Researchers measured TmRh1.3Sn4.0 (face-centered-cubic phase III) and found that its unit cell is a = 13.701 Å. When LaDyPbSi2S8 (trigonal) is measured, the unit cell is a = 8.944 Å, c = 26.483 Å. Researchers measured Ti (Im-3m, bcc, high-temperature form, above 880 C) and found that its unit cell is a = 3.32 Å. When LiNa5Mo9O30 is measured, the unit cell is a = 7.226 Å, b = 37.157 Å, c = 17.94 Å. Researchers measured Cu2FeGeSe4 (tetragonal) and found that its unit cell is c = 11.056 Å. When BiCoO3 (tetragonal) is measured, the unit cell is a = 3.72 Å, c = 4.72 Å. Researchers measured Ag16Pb4Sb25As15S72 (jasrouxite) and found that its unit cell is a = 8.292 Å, b = 19.101 Å, c = 19.487 Å. Researchers measured Al5Cu2Mg8Si6 (Q phase, hexagonal) and found that its unit cell is a = 10.32 Å, c = 4.05 Å. When Zn2SiO4 (R-3, H1_3 type) is measured, the unit cell is a = 13.96 Å, c = 9.35 Å. Researchers measured CaNdAl3O7 (P-421m, melilite type) and found that its unit cell is a = 7.761 Å, c = 5.113 Å. Researchers measured Ca10(PO4)6(OH)2 (apatite) and found that its unit cell is c = 6.884 Å. Researchers measured PbSnF4 (P4/nmm, tetragonal, 300 K) and found that its unit cell is a = 4.226 Å, c = 11.441 Å. Researchers measured Al70Pd20Mn10 (1/1 cubic approximant) and found that its unit cell is a = 12.4 Å. Researchers measured Pr5Fe2B6 (R-3m, 298 K) and found that its unit cell is a = 5.454 Å, c = 24.04 Å. Researchers measured AgGaTe2 (I-42d, chalcopyrite) and found that its unit cell is a = 6.29 Å. When VSiSe3 (hexagonal) is measured, the unit cell is a = 6.52 Å, c = 19.55 Å.